Values from experiment

## La1.7Eu0.1Sr0.2CuO4 (onset, oxygen content 4-y)
Experimental results
superconducting temperature: 33 K

## Th
Experimental results
superconducting temperature: 1.5 K